Experimental results

composition & method & hole mobility [cm²/(V s)] \\
\hline
SiC (P63mc, film, 1e+16 carriers per cm³, 4H, p-type epitaxial layer, in the basal plane, Hall, 300 K) & experiment & 115 \\
Cu2S (β, hexagonal chalcocite, 473 K) & experiment & 0.28 \\